Measured properties

As measured, Pd5As2 (trigonal polytype, c = 96.2 A) is found to have a unit cell of c = 96.2 Å. As measured, NiAs2 (marcasite, 298 K) is found to have a unit cell of b = 5.795 Å.